| compound | electron mobility [cm²/(V s)], experimental |
|---|---|
| GaAs (film, 1.6e+14 carriers per cm³, undoped n-type vapour-grown epitaxial layer, Hall, 300 K) | 8000 |
| GaAs (film, 6e+15 carriers per cm³, n-type, compensated by carbon acceptor, GaCl atomic layer epitaxy, 77 K) | 16000 |
| TbB4 (ceramic, 1e+22 carriers per cm³, metallic, single-band analysis, corrected for porosity, Hall, 293 K) | 20 |
| Ge (n-type, resistivity 1.0 ohm cm, 300 K) | 3500 |
| AgCl (Hall and drift mobilities equal, 298 K) | 50 |
| CdIn2S4 (Fd-3m, spinel, n-type, rough guide value, 298 K) | 56 |
| ZnO (film, sputtered polycrystalline film, limited by crystallite boundary scattering, Hall) | 0.4 |
| GaAs (bulk, 300 K) | 8900 |